Researchers measured Co (hcp) and found that its heat capacity is 24.81 J/(mol K).
When K2SO4 (mean over the temperature range, 286 to 318 K) is measured, the heat capacity is 143 J/(mol K).
When Ag (297.81 K) is measured, the heat capacity is 25.51 J/(mol K).
Researchers measured Ho (293 K) and found that its heat capacity is 27.2 J/(mol K).
Researchers measured S (α (orthorhombic), 298.15 K) and found that its heat capacity is 22.64 J/(mol K).
Researchers measured Al (99.5% purity) and found that its heat capacity is 24.3 J/(mol K).
Researchers measured Na and found that its heat capacity is 26.9 J/(mol K).
Researchers measured PbO (273 K) and found that its heat capacity is 46.71 J/(mol K).
Researchers measured U and found that its heat capacity is 26 J/(mol K).
Researchers measured Co3O4 (spinel, 298.15 K) and found that its heat capacity is 123.4 J/(mol K).
Researchers measured PbS (cubic, 273 K) and found that its heat capacity is 50 J/(mol K).
Researchers measured Pb (source labels it c_v, 300 K) and found that its heat capacity is 26.9 J/(mol K).